MnO (2p3/2, for Mn) | measured | core-level binding energy 640.6 eV
Ru (4p, for Ru) | measured | core-level binding energy 43 eV
Ag2O (film, 3d3/2, approximate value, as-deposited, for Ag) | measured | core-level binding energy 374 eV
U (4d3/2, relative to Fermi level, for U) | measured | core-level binding energy 780 eV
W (4p1/2, for W) | measured | core-level binding energy 489 eV
Fe4(Os(CN)6)3 (4f7/2, for Os) | measured | core-level binding energy 50.8 eV
SiO2 (O 1s, for O) | measured | core-level binding energy 533.7 eV
Zr0.65Ti0.35O2 (amorphous, film, 3d5/2, for Zr) | measured | core-level binding energy 182.2 eV